Experimental results

MgSiO3 (bridgmanite) was studied experimentally, and its transverse speed of sound equals 6.69 km/s.

KMg3AlSi3O10(OH)2 (phlogopite, displacement along [001]; density 2.82 g/cm3, along [010]) was studied experimentally, and its transverse speed of sound equals 1.53 km/s.